Experimental results

composition, source, linear thermal expansion coefficient [10⁻⁶/K]
"Bi2V0.9Ti0.1O5.5 (oxygen-deficient (5.5-δ), range spans phase transitions, 298 to 1073 K)", lab-measured, 10
"Si3N4 (ceramic, β, mean up to this temperature)", lab-measured, 1.5
KCl (293 to 333 K), lab-measured, 36
"Cr2Mo3O12 (orthorhombic, along a, 773 to 1073 K)", lab-measured, -0.5